Measured properties

## CaO (Fm-3m, rock salt, Hill average of single-crystal constants, 273 K)
Lab-measured results
longitudinal speed of sound: 7.933 km/s

## Te (along [100], 298 K)
Lab-measured results
longitudinal speed of sound: 2.2 km/s

## MgF2 (along [110])
Lab-measured results
longitudinal speed of sound: 8.15 km/s

## Ti
Lab-measured results
longitudinal speed of sound: 6.263 km/s

## KCl (along [110])
Lab-measured results
longitudinal speed of sound: 3.84 km/s

## SiO2 (quartz, Z-cut, along c)
Lab-measured results
longitudinal speed of sound: 6.32 km/s

## SiO2 (polycrystal, coesite, bulk density 2.81 g/cm3)
Lab-measured results
longitudinal speed of sound: 7.6 km/s

## H2O (ice, isotropic solid, 273 K)
Lab-measured results
longitudinal speed of sound: 3.98 km/s

## Co (298 K)
Lab-measured results
longitudinal speed of sound: 5.73 km/s

## Pb (isotropic)
Lab-measured results
longitudinal speed of sound: 2.2 km/s

## NiO (trigonal, Hill average from single-crystal constants, 296 K)
Lab-measured results
longitudinal speed of sound: 6.58 km/s

## Si3N4 (ceramic, sample density 3.15 g/cm3)
Lab-measured results
longitudinal speed of sound: 10.66 km/s

## W (isotropic average from single-crystal elastic constants, 300 K)
Lab-measured results
longitudinal speed of sound: 5.218 km/s

## BaTiO3 (ceramic, polarized, thickness mode, 313 K)
Lab-measured results
longitudinal speed of sound: 5 km/s

## Mg2GeO4 (Pnma, polycrystal, olivine structure, bulk density 4.038 g/cm3)
Lab-measured results
longitudinal speed of sound: 7.31 km/s

## NaCl (halite)
Lab-measured results
longitudinal speed of sound: 4.6 km/s

## C60 (3D-polymerized fullerite, superhard, quenched after synthesis at 12.5 GPa and 1000 K)
Lab-measured results
longitudinal speed of sound: 17 km/s

## SiO2 (quartz)
Lab-measured results
longitudinal speed of sound: 5.7 km/s

## Sn (solid, probably near melting point)
Lab-measured results
longitudinal speed of sound: 3.5 km/s

## TiB2 (ceramic, density 4.48 g/cm3)
Lab-measured results
longitudinal speed of sound: 10.9 km/s

## MgSiO3 (perovskite, isotropic aggregate from adiabatic single-crystal moduli, 298 K)
Lab-measured results
longitudinal speed of sound: 10.94 km/s

## InP
Lab-measured results
longitudinal speed of sound: 5.16 km/s

## PbMoO4 (along [001])
Lab-measured results
longitudinal speed of sound: 3.63 km/s

## MgAl7O11.5 (Fd-3m, spinel, along [101])
Lab-measured results
longitudinal speed of sound: 10.31 km/s

## CaF2 (fluorite, isotropic polycrystal average)
Lab-measured results
longitudinal speed of sound: 6.68 km/s

## Mg1.7Fe0.3SiO4 (Pnma, polycrystal, olivine structure, bulk density 3.386 g/cm3)
Lab-measured results
longitudinal speed of sound: 8.09 km/s

## Si (along [111], 293 K)
Lab-measured results
longitudinal speed of sound: 9.35 km/s

## UO2 (Fm-3m, polycrystal, fluorite)
Lab-measured results
longitudinal speed of sound: 5.48 km/s

## Mg3Al2(SiO4)3 (Ia-3d, pyrope garnet)
Lab-measured results
longitudinal speed of sound: 9.12 km/s

## BaF2 (along [110], 298 K)
Lab-measured results
longitudinal speed of sound: 4.29 km/s

## Cr (polycrystal, 293 K)
Lab-measured results
longitudinal speed of sound: 6.65 km/s

## Er
Lab-measured results
longitudinal speed of sound: 3.1 km/s